Q: What formation enthalpy has been measured for CdSiO3 (298 K)?
A: -284 kcal/mol.

Task: give the experimental result for MnSiO3 (298 K).
Answer: formation enthalpy -302 kcal/mol

Q: What formation enthalpy has been measured for WS2 (298 K)?
A: -62 kcal/mol.

Task: give the experimental result for Ba(OH)2(H2O) (298 K).
Answer: formation enthalpy -299 kcal/mol

Q: What formation enthalpy has been measured for Cr2S3 (298 K)?
A: -110 kcal/mol.

Task: give the experimental result for AgBr (298 K).
Answer: formation enthalpy -24 kcal/mol

Task: give the experimental result for WSi2 (listed as formation energy, 298 K).
Answer: formation enthalpy -22 kcal/mol

Task: give the experimental result for FeS (α, 298 K).
Answer: formation enthalpy -24 kcal/mol

Task: give the experimental result for FeSO4(H2O)4 (298.15 K).
Answer: formation enthalpy -509 kcal/mol

Q: What formation enthalpy has been measured for MgOHCl (298 K)?
A: -191 kcal/mol.

Task: give the experimental result for W2N (298 K).
Answer: formation enthalpy -17 kcal/mol

Task: give the experimental result for Al2O3(H2O)3 (hydrargillite, 298 K).
Answer: formation enthalpy -614 kcal/mol